Reported measurements

[measured] SbI3 (298 K): formation enthalpy = -100 kJ/mol
[measured] ReO2: formation enthalpy = -425 kJ/mol
[measured] Al5Co2 (ε): formation enthalpy = -294 kJ/mol
[measured] K2SO4 (298 K): formation enthalpy = -1430 kJ/mol
[measured] Cd(OH)2 (P-3m1, C6, 298 K): formation enthalpy = -557 kJ/mol
[measured] Lu2O3 (Ia-3, C-type cubic (bixbyite), 298 K): formation enthalpy = -1880 kJ/mol
[measured] KOH (298 K): formation enthalpy = -424 kJ/mol
[measured] PbSiO3 (298 K): formation enthalpy = -1150 kJ/mol
[measured] BeO (298 K): formation enthalpy = -608 kJ/mol
[measured] Ti2O3 (α, 298 K): formation enthalpy = -1520 kJ/mol
[measured] MgS (298 K): formation enthalpy = -346 kJ/mol
[measured] FeCl2 (CdCl2 type, 298 K): formation enthalpy = -342 kJ/mol
[measured] EuF3: formation enthalpy = -1610 kJ/mol
[measured] Mn3O4 (298 K): formation enthalpy = -1370 kJ/mol
[measured] SO3 (298.15 K): formation enthalpy = -455 kJ/mol
[measured] MgO (298 K): formation enthalpy = -602 kJ/mol
[measured] Mg3N2: formation enthalpy = -500 kJ/mol
[measured] H3BO3 (sassolite, 298 K): formation enthalpy = -1090 kJ/mol
[measured] V3Si (cubic): formation enthalpy = -155 kJ/mol
[measured] K2SeO3 (298.15 K): formation enthalpy = -981 kJ/mol
[measured] BeO (298 K): formation enthalpy = -610 kJ/mol
[measured] SiO2 (quartz α): formation enthalpy = -911 kJ/mol
[measured] YCl3 (CrCl3 type): formation enthalpy = -1000 kJ/mol
[measured] Cr2O3 (298 K): formation enthalpy = -1140 kJ/mol